## (Ca2Al(OH)6)2SO4(H2O)6 (R-3)
Measured results
density: 2.03 g/cm³

## Sb (vacuum-distilled solid, printed as specific gravity, 293 K)
Measured results
density: 6.62 g/cm³